composition	cohesive energy (measured) [kcal/mol]
Am (heat of atomization at 298 K, 298 K)	66
CdBr2 (total bonding energy per mole of formula units)	155
Sb (sublimation enthalpy at 298 K, 298 K)	62
Ca (heat of atomization at 25 C, 298 K)	42.2
B (enthalpy of atomization at 298.15 K, 298 K)	132.6
In (heat of sublimation at room temperature, 298 K)	52
Ni (sublimation enthalpy to monatomic gas at 298 K, 298 K)	102.8
Y (enthalpy of atomisation at 298 K, 298 K)	101.5